LaMg3 is a metallic conductor, and has no band gap. HgMg3 is a metal (Eg = 0 eV).